Values from experiment

## CuAl6(PO4)4(OH)8(H2O)4 (at 589 nm, turquoise, greatest principal value)
Measured results
refractive index: 1.648

## PbNb4O11 (at 532.1 nm, least principal value)
Measured results
refractive index: 2.4113

## BaFe2Si2O7 (P21/c, at 589 nm, andremeyerite, natural crystal, minor Mn and Mg, least principal value)
Measured results
refractive index: 1.74

## Zn3(AsO4)2(H2O)8 (C2/m, at 589 nm, koettigite, natural crystal, some Co and Ni for Zn, least principal value)
Measured results
refractive index: 1.622